## K2PtCl6 (Fm-3m)
Lab-measured results
density: 3.474 g/cm³